## Fe2O3 (measured at about half the Debye temperature)
Measured results
Debye temperature: 660 K

## RbI
Measured results
Debye temperature: 122 K

## Tl
Measured results
Debye temperature: 79 K

## Al (from elastic constants, elastic)
Measured results
Debye temperature: 399 K

## Fe (from specific heat at very low temperatures, calorimetric)
Measured results
Debye temperature: 464 K

## Nb (bcc)
Measured results
Debye temperature: 277 K

## Pd (limit T to 0 K, calorimetric)
Measured results
Debye temperature: 271 K

## LiF (low-temperature limit, calorimetric)
Measured results
Debye temperature: 736 K

## Mg1.8Fe0.2SiO4 (olivine, elastic, 700 K)
Measured results
Debye temperature: 706 K

## SrB6
Measured results
Debye temperature: 889 K

## RbI (Fm-3m, rocksalt, low-temperature limit, calorimetric)
Measured results
Debye temperature: 107 K

## Ti0.8619Cr0.1381 (β (bcc), from measured elastic constants by VRH averaging, elastic)
Measured results
Debye temperature: 345 K